Measurements on Cu (polycrystal, Poisson's ratio taken as 0.33) yield a Young's modulus of 130 GPa.